CaCO3 (calcite) was studied experimentally, and its Knoop hardness equals 150 kgf/mm². TiC (approximate) was studied experimentally, and its Knoop hardness equals 3200 kgf/mm².